Measured properties

[lab-measured] Na2SiO3: melting point = 1088 °C
[lab-measured] MgAl2O4: melting point = 2150 °C
[lab-measured] TaB (congruent, approximate): melting point = 3100 °C
[lab-measured] SeO2 (sealed tube): melting point = 340 °C
[lab-measured] RbZrF5: melting point = 423 °C
[lab-measured] NaBO2(H2O)4 (triclinic): melting point = 54 °C
[lab-measured] ThGe: melting point = 1800 °C
[lab-measured] RhSi (β, congruent): melting point = 1450 °C
[lab-measured] YB2: melting point = 2100 °C
[lab-measured] Cr23C6: melting point = 1520 °C
[lab-measured] Tl2TeCl6: melting point = 457 °C
[lab-measured] Fe: melting point = 1536 °C
[lab-measured] NdBr3 (Cmcm, PuBr3 type): melting point = 682 °C
[lab-measured] InP (under phosphorus overpressure): melting point = 1060 °C
[lab-measured] Cu2CdSnS4 (incongruent): melting point = 926 °C
[lab-measured] SeOBr2: melting point = 41.4 °C
[lab-measured] Pb(BO2)2 (anhydrous): melting point = 500 °C
[lab-measured] CaLi2: melting point = 230 °C
[lab-measured] K2Ca2(SO4)3 (incongruent): melting point = 1004 °C
[lab-measured] Ca(PO3)2 (tetragonal): melting point = 975 °C
[lab-measured] HgTl2SiS4 (incongruent): melting point = 381 °C
[lab-measured] Li2CO3: melting point = 730 °C
[lab-measured] Pb7Sb8S19 (incongruent): melting point = 603 °C
[lab-measured] TiC (face centered cubic): melting point = 3160 °C
[lab-measured] Sb2Se3 (Pnma, orthorhombic): melting point = 605 °C
[lab-measured] GaAs: melting point = 1233 °C
[lab-measured] GaAs (cubic): melting point = 1240 °C
[lab-measured] (POF3)HfCl4: melting point = 85 °C
[lab-measured] CsAg2I3: melting point = 210 °C
[lab-measured] ZrO2 (Fm-3m, CaF2 type): melting point = 2715 °C
[lab-measured] K2BaCl4: melting point = 660 °C
[lab-measured] GaMg (congruent): melting point = 370 °C